## BaZr0.7Y0.3O3 (perovskite, oxygen-deficient (O3-delta), dry Ar, 303 to 1273 K)
Experimental results
linear thermal expansion coefficient: 10 10⁻⁶/K

## LiMgPO4 (ceramic, tape sintered at 950 C)
Experimental results
linear thermal expansion coefficient: 10 10⁻⁶/K

## Ge (Fd-3m, diamond (A4), mean value)
Experimental results
linear thermal expansion coefficient: 6 10⁻⁶/K

## ZnFe2O4 (spinel, 1073 K)
Experimental results
linear thermal expansion coefficient: 7 10⁻⁶/K

## BeO (ceramic, 99% purity ceramic, 293 to 423 K)
Experimental results
linear thermal expansion coefficient: 4.5 10⁻⁶/K

## Fe
Experimental results
linear thermal expansion coefficient: 11 10⁻⁶/K

## Pr (polycrystal, 100 to 1073 K)
Experimental results
linear thermal expansion coefficient: 6.5 10⁻⁶/K

## Ba8Au6Ge40 (powder, clathrate type I, 100 to 400 K)
Experimental results
linear thermal expansion coefficient: 9.7 10⁻⁶/K

## TiB2 (below 500 C)
Experimental results
linear thermal expansion coefficient: 6.7 10⁻⁶/K

## B4C (ceramic, porosity 0-5%, 293 to 1255 K)
Experimental results
linear thermal expansion coefficient: 4.5 10⁻⁶/K

## LiGaO2 (orthorhombic, along [010])
Experimental results
linear thermal expansion coefficient: 11 10⁻⁶/K

## HfN (film, CVD coating)
Experimental results
linear thermal expansion coefficient: 6.9 10⁻⁶/K

## BeO (ceramic, 500 K)
Experimental results
linear thermal expansion coefficient: 8 10⁻⁶/K

## U0.8Pu0.2N (2000 K)
Experimental results
linear thermal expansion coefficient: 10 10⁻⁶/K

## Ta (Im-3m, bcc, 298 to 1773 K)
Experimental results
linear thermal expansion coefficient: 7.5 10⁻⁶/K

## GaP (773 K)
Experimental results
linear thermal expansion coefficient: 6 10⁻⁶/K